Reported measurements

Mg (293 K) by measurement -> heat capacity 25.01 J/(mol K)
ZnO (hexagonal) by measurement -> heat capacity 40.2 J/(mol K)
PbO (yellow, orthorhombic, 298 K) by measurement -> heat capacity 45.78 J/(mol K)
Cd (approximate value, 294 K) by measurement -> heat capacity 25.9 J/(mol K)
CaFe2O4 (300 K) by measurement -> heat capacity 153.7 J/(mol K)
Mg (hcp, 293 K) by measurement -> heat capacity 25.01 J/(mol K)
Pu (298 K) by measurement -> heat capacity 31 J/(mol K)
Fe2O3 (293 K) by measurement -> heat capacity 100 J/(mol K)
Cd (at STP) by measurement -> heat capacity 25.9 J/(mol K)
W (293 K) by measurement -> heat capacity 25.6 J/(mol K)
SiO2 (coesite, 298 K) by measurement -> heat capacity 44.91 J/(mol K)
VC (298.15 K) by measurement -> heat capacity 33.3 J/(mol K)
Bi (mean over 0 to 100 C, 273 to 373 K) by measurement -> heat capacity 27.2 J/(mol K)
Dy (mean over 0-100 C, 273 to 373 K) by measurement -> heat capacity 27.6 J/(mol K)
CaWO4 (298 K) by measurement -> heat capacity 114.14 J/(mol K)
V (average over 0-100 °C, 273 to 373 K) by measurement -> heat capacity 25.4 J/(mol K)